Values from experiment

Experiments find that CeSi2 (293 K) has a resistivity of 408 μΩ cm. Experiment gives Co a resistivity of 5.46 μΩ cm. Experiment gives Er (ideal, residual resistivity subtracted, 273 K) a resistivity of 77 μΩ cm. Experiments find that Cu (cubic, purest metal, from measured resistivity-temperature coefficient product, 273 K) has a resistivity of 1.55 μΩ cm. Experiment gives W (ideal part, residual resistivity excluded, 273 K) a resistivity of 4.89 μΩ cm. Experiments find that Cu (resistance thermometer wire) has a resistivity of 1.7 μΩ cm. Experiment gives UBe13 (298 K) a resistivity of 137 μΩ cm. Experiments find that Ag (120 K) has a resistivity of 0.5448 μΩ cm. Experiment gives Co0.23Fe0.77 (approximate composition, typical value) a resistivity of 16 μΩ cm. Experiments find that Yb (Fm-3m, fcc, 298 K) has a resistivity of 28 μΩ cm. Experiment gives Os (conductivity, rounded to integer) a resistivity of 9.09 μΩ cm. Experiment gives Pb (99+% purity, 293 K) a resistivity of 20.65 μΩ cm. Experiment gives Pt0.916W0.084 (resistance wire alloy, 293 K) a resistivity of 68 μΩ cm. Experiments find that Cu (273 K) has a resistivity of 1.57 μΩ cm. Experiment gives Gd (hcp, 298 K) a resistivity of 127 μΩ cm. Experiment gives Pt (pure, room temperature implied) a resistivity of 10.5 μΩ cm.